Task: give the experimental result for K3DyF6 (α).
Answer: melting point 950 °C

Task: give the experimental result for Ca(NO3)2(H2O)4 (monoclinic).
Answer: melting point 42.7 °C

Q: What melting point has been measured for W?
A: 3407 °C.

Q: What melting point has been measured for Si (approximate)?
A: 1414 °C.

Task: give the experimental result for UO2 (uraninite, cubic).
Answer: melting point 2865 °C

Task: give the experimental result for Mo3Ga (incongruent).
Answer: melting point 1820 °C

Task: give the experimental result for FeCl3.
Answer: melting point 300 °C

Q: What melting point has been measured for GeO2 (soluble form)?
A: 1115 °C.

Q: What melting point has been measured for Cd (thermodynamic scale)?
A: 320.9 °C.

Q: What melting point has been measured for Cd3Sb2 (metastable phase, maximum of metastable liquidus)?
A: 423 °C.

Q: What melting point has been measured for F2 (solid)?
A: -218.6 °C.

Task: give the experimental result for BCl3(SCl4).
Answer: melting point -23 °C

Task: give the experimental result for KSCN.
Answer: melting point 173 °C

Q: What melting point has been measured for Pb2B2O5 (incongruent)?
A: 497 °C.

Q: What melting point has been measured for NH4NO3 (I (cubic))?
A: 170 °C.

Task: give the experimental result for BI3.
Answer: melting point 49.7 °C

Q: What melting point has been measured for As0.255Sb0.745 (R-3m, A7, congruent, minimum of the As-Sb liquidus)?
A: 612 °C.

Q: What melting point has been measured for SiO?
A: 1702 °C.

Task: give the experimental result for CaWO4 (scheelite).
Answer: melting point 1576 °C

Q: What melting point has been measured for YB66 (cubic)?
A: 2100 °C.

Task: give the experimental result for PbCl2.
Answer: melting point 503 °C

Q: What melting point has been measured for NaFeCl4?
A: 163 °C.

Q: What melting point has been measured for LiKWO4?
A: 626 °C.

Q: What melting point has been measured for Li2MoO4 (R-3, S1_3 type)?
A: 705 °C.

Task: give the experimental result for Be3N2 (cubic).
Answer: melting point 2200 °C

Task: give the experimental result for Na2B4O7 (β, triclinic).
Answer: melting point 664 °C

Q: What melting point has been measured for AlAs (F-43m, zinc-blende)?
A: 1760 °C.

Task: give the experimental result for Mg3Sb2.
Answer: melting point 1245 °C

Task: give the experimental result for K2UCl6.
Answer: melting point 642.8 °C

Task: give the experimental result for SO2.
Answer: melting point -75.36 °C

Q: What melting point has been measured for UN (Fm-3m, NaCl type)?
A: 2830 °C.

Q: What melting point has been measured for FeAl3 (congruent)?
A: 1150 °C.